Laboratory data

formula, source, band gap [eV]
InP (0 K), experimental, 1.42
Ca2Pb, experimental, 0.46
"InSb (F-43m, zinc-blende, Varshni fit extrapolated to 0 K, 0 K)", experimental, 0.23
"CuGaS2 (I-42d, chalcopyrite, A-exciton series limit, E parallel c, exciton reflectivity spectra, 10 K)", experimental, 2.54
"GaAs (F-43m, zinc blende, direct, low temperature)", experimental, 1.52
CuScO2, experimental, 3.5
"Si (film, indirect, polycrystalline film, approximate)", experimental, 1.1
"SnO2 (tetragonal, approximate)", experimental, 3.6
"AlN (P63mc, wurtzite, direct, unstrained, optical reflectance, 1.7 K)", experimental, 6.1
Fe2O3 (α (hematite)), experimental, 2.1
Sb2S3 (0 K), experimental, 1.7
GaSb (direct), experimental, 0.8
"ZnS (β, direct, 0 K)", experimental, 3.84
"ZnS (F-43m, 3C, gap at Gamma, 2 K)", experimental, 3.85
"WSe2 (monolayer, 2H, direct, at K point)", experimental, 2.2
"PbS (Fm-3m, galena, rocksalt, approximate value)", experimental, 0.4
"SmS (Fm-3m, NaCl type, 4f6 level to conduction band, semiconducting phase)", experimental, 0.2
"ReSi2 (film, indirect, optical measurements)", experimental, 0.12
"ZnTe (direct, 80 K)", experimental, 2.37
Bi2MoO6 (aurivillius), experimental, 2.7
"C (Fd-3m, diamond, type IIa)", experimental, 5.47
"InP (direct, 0 K)", experimental, 1.42
"SnS2 (P-3m1, trigonal)", experimental, 2.07
"InN (F-43m, zincblende)", experimental, 0.6
"SiC (P63mc, 4H, excitonic gap, 4 K)", experimental, 3.27
"Si (Fd-3m, diamond)", experimental, 1.16
"FeSi (cubic, approximate, at or below 100 K; gap disappears on warming)", experimental, 0.06
LaF3, experimental, 9.7
ZnSe (cubic), experimental, 2.68
"PbTe (film, direct, epitaxial film strained by substrate, magnetoabsorption, 77 K)", experimental, 0.2
"Ga0.959Mn0.041As (film, Be-doped, MBE-grown on GaAs, photomodulated reflectance)", experimental, 1.46
"B (R-3m, β-rhombohedral, indirect allowed transition, extrapolated to 0 K, optical absorption, 0 K)", experimental, 1.56